| formula | resistivity [μΩ cm], measured |
|---|---|
| Co (273 K) | 5.99 |
| FeCoNi(AlSi)0.2 | 69.5 |
| Nd0.5Sr0.5CoO3 (Pnma, ceramic, orthorhombic GdFeO3-type perovskite, total conductivity in air, metallic composition, oxygen content 3-delta, 1073 K) | 565.04 |
| Cu (fcc, 273 K) | 1.55 |
| SrRuO3 (film, sputtered epitaxial film, 298 K) | 340 |
| Fe (293 K) | 9.94 |
| Ta (150 K) | 6.09 |
| C (graphite, conductivity, highly perfect synthetic graphite, in the basal plane, 298 K) | 44.2 |
| Zr (approximate value, 273 K) | 41 |
| Cu0.009Ni0.991 (1 wt% Cu, 400 K) | 13.18 |
| Fe (polycrystal, hydrogen-annealed iron, 298 K) | 10.1 |
| Pb (ideal resistivity, 77 K) | 4.78 |
| Cu0.284Ni0.716 (polycrystal, 400 K) | 45.4 |
| Mo (conductivity, bulk) | 5.88 |
| Al (conductivity, annealed, 99.997% purity, 293 K) | 2.63 |
| Cu0.805Zn0.195 (80 wt% Cu, 273 K) | 5.01 |
| Pr (291 K) | 66.8 |
| Os (273 K) | 9.09 |
| Ag (annealed, 293 K) | 1.58 |
| Na (bulk metal, 273 K) | 4.28 |
| Fe (residual resistivity subtracted, 295 K) | 9.8 |
| Ta2N (bulk, 300 K) | 175 |
| VSi2 (along c, 293 K) | 34.13 |
| Cd (P63/mmc, hcp, 293 K) | 7.5 |
| Ag (conductivity, approximate rounded value, 298 K) | 1.7 |
| ZrN (Fm-3m, NaCl type, at liquid air temperature) | 3.97 |
| Sm (293 K) | 99 |
| Fe (293 K) | 9.72 |
| C16SbF5 (conductivity, along metallic layers, in the basal plane, 295 K) | 1.54 |
| Cu (bulk) | 1.725 |
| Fe (low-carbon iron, 0.03 wt% C, annealed, 298 K) | 10 |
| Fe0.7137Al0.2863 (peak value of resistivity versus temperature, annealed, 763 K) | 250 |